Experimental results

## Si3N4 (P63/m, ceramic, β, grain-oriented, Y2O3 additive, tape-cast and HIPed at 2773 K, along tape casting direction)
Measured results
thermal conductivity: 155 W/(m K)

## K2Ti6O13 (ceramic, 2.2% porosity, 300 K)
Measured results
thermal conductivity: 3.52 W/(m K)

## NdB6 (ceramic, total, hot-pressed sample, 298 K)
Measured results
thermal conductivity: 47.3 W/(m K)

## ZrO2 (ceramic, 293 K)
Measured results
thermal conductivity: 1.7 W/(m K)

## TbCoO3 (873 K)
Measured results
thermal conductivity: 1.6 W/(m K)

## Ag (99.9% pure, 113 K)
Measured results
thermal conductivity: 418 W/(m K)

## V (294 K)
Measured results
thermal conductivity: 34.6 W/(m K)

## SiO2 (amorphous, fused quartz fiber)
Measured results
thermal conductivity: 1.2 W/(m K)

## Mo (smoothed by polynomial fit, 2000 K)
Measured results
thermal conductivity: 90.013 W/(m K)

## Bi (along c, 150 K)
Measured results
thermal conductivity: 8.3 W/(m K)

## BeO (ceramic, density 2.8 g/cm3, approximate, 373 K)
Measured results
thermal conductivity: 210 W/(m K)

## KCr(SO4)2(H2O)12 (273 K)
Measured results
thermal conductivity: 1.84 W/(m K)

## W (1400 K)
Measured results
thermal conductivity: 108 W/(m K)

## Zn (293 K)
Measured results
thermal conductivity: 109 W/(m K)

## Al2O3 (ceramic, 3-7% porosity, 1273 K)
Measured results
thermal conductivity: 5.9 W/(m K)

## NiO (nonporous, 1273 K)
Measured results
thermal conductivity: 4.479 W/(m K)